- Cr3Si: density (measured) 6.45 g/cm³
- Zn (293 K): density (measured) 7.23 g/cm³
- Fe2TiO5 (pseudobrookite): density (measured) 4.4 g/cm³
- Al2SiO5 (Pnnm, andalusite, 293 K): density (measured) 3.14 g/cm³
- InSb (F-43m, zincblende, 300 K): density (measured) 5.78 g/cm³
- Mg1.8Fe0.2SiO4 (Pnma, olivine, 1500 K): density (measured) 3.212 g/cm³
- Bi2U2O9(H2O)3 (uranospaerite): density (measured) 6.36 g/cm³
- Na2Ca(SO4)2 (C2/c, glauberite, calculated from X-ray cell): density (measured) 2.81 g/cm³
- SiO2 (amorphous, film, UV photo-oxidized Si, 222 nm irradiation): density (measured) 2.27 g/cm³
- AsS (α (realgar), 292 K): density (measured) 3.506 g/cm³
- La3Sn1.25S7 (hexagonal, calculated from X-ray cell): density (measured) 4.775 g/cm³
- Pb5Sb8S17 (plagionite): density (measured) 5.54 g/cm³
- Mo2B5 (Mo2B5 type, theoretical (X-ray) density): density (measured) 7.48 g/cm³
- NH4NaHPO4(H2O)4 (monoclinic): density (measured) 1.574 g/cm³
- Fe0.748Al0.252: density (measured) 6.6 g/cm³
- PbAl3(PO4)2(OH)5(H2O) (R-3m, plumbogummite): density (measured) 4.08 g/cm³